Reported measurements

composition & method & heat capacity [J/(mol K)] \\
\hline
CuCl (298 K) & experiment & 48 \\
Sn (approximate) & experiment & 27 \\
C (graphite, pyrolytic, graphitized at 2910 C, 293 K) & experiment & 8.4 \\
NaBr (298 K) & experiment & 52 \\